Experimental results

ZnO (in the basal plane, 298 K) | experimental | electronic permittivity 3.68
ZnS (300 K) | experimental | electronic permittivity 5.07